Laboratory data

compound, source, heat capacity [J/(mol K)]
MoBr3 (298 K), lab-measured, 105.4
Pb, lab-measured, 27.21
Zn(OH)2 (ε), lab-measured, 72.383
"SbCl3 (orthorhombic, solid)", lab-measured, 108
S (monoclinic), lab-measured, 23.5
Sr3Al2O6 (298 K), lab-measured, 209.15
AlCl3 (273 K), lab-measured, 87.65
"Fe (α bcc, 273 to 373 K)", lab-measured, 25.1
"Li (mean over 0-100 C, 273 to 373 K)", lab-measured, 25
"Li (Im-3m, bcc)", lab-measured, 24.86
"Fe (Armco iron, 99.75% pure, 300 K)", lab-measured, 25
"C (graphite, pyrolytic graphite, graphitized at 2800 C, 293 K)", lab-measured, 8.44